Measured properties

## W
Measured results
density: 19.34 g/cm³

## Cu2Al2.7B104 (R-3m, β-B structure type)
Measured results
density: 2.64 g/cm³